Laboratory data

According to lab measurements, SiC (P63mc, film, 4H, Si face, n-type epilayer, with Ti) has a Schottky barrier for electrons of 1.1 eV.

According to lab measurements, SiC (4H, laterally homogeneous contact, with Pd) has a Schottky barrier for electrons of 1.6 eV.